Measured properties

Researchers measured Te (518 K) and found that its density is 6.173 g/cm³. Researchers measured MgAlBO4 (sinhalite) and found that its density is 3.49 g/cm³. Researchers measured DyFe11Ti (I4/mmm, ThMn12 type, theoretical density from lattice constants) and found that its density is 7.8598 g/cm³. Researchers measured Pu2O3 (α, body-centred cubic, X-ray density for Pu atomic weight 244) and found that its density is 10.67 g/cm³. Researchers measured Al23O27N5 (Fd-3m, ceramic, γ-AlON, spinel, theoretical (X-ray) density) and found that its density is 3.711 g/cm³. Researchers measured PbSO4 (Pnma, anglesite) and found that its density is 6.323 g/cm³. Researchers measured RuI3 (hexagonal, 298 K) and found that its density is 6 g/cm³. When Ta (293 K) is measured, the density is 16.6 g/cm³. When Bi (R-3m, As type, X-ray density, 298 K) is measured, the density is 9.798 g/cm³. Researchers measured Ti3SnC2 (312 MAX phase, theoretical density from lattice parameters) and found that its density is 5.95 g/cm³. When Tb1.32Pb1.68Ge1.67Se7 (hexagonal, calculated from X-ray cell) is measured, the density is 6.57 g/cm³. Researchers measured TiS2 (hexagonal) and found that its density is 3.22 g/cm³. Researchers measured Ni0.947Al0.053 (nominal Ni-2.5 wt% Al) and found that its density is 8.6 g/cm³. When Ca5H2Si6O18(H2O)6 (plombierite) is measured, the density is 2.02 g/cm³. When SiBr4 (solid, 194 K) is measured, the density is 3.292 g/cm³. When CuLaS2 (monoclinic) is measured, the density is 5.3 g/cm³. Researchers measured C (graphite (α), 293 K) and found that its density is 2.26 g/cm³. When Ca3(PO4)2 (whitlockite, 298 K) is measured, the density is 3.14 g/cm³. When SiO2 (P6222, high (β) quartz, high-temperature polymorph) is measured, the density is 2.51 g/cm³. Researchers measured K2Mg(SO4)2(H2O)6 (picromerite) and found that its density is 2.03 g/cm³. When Ce4Si3S12 (trigonal) is measured, the density is 4.028 g/cm³. Researchers measured Bi0.85Lu0.15FeO3 (ceramic, rhombohedral perovskite, X-ray density, nominal composition) and found that its density is 8.24 g/cm³. Researchers measured ZnFe2(SO4)4(H2O)14 (P-1, lishizhenite, from unit cell) and found that its density is 2.201 g/cm³. When CuAl6(PO4)4(OH)8(H2O)4 (turquoise, triclinic) is measured, the density is 2.84 g/cm³.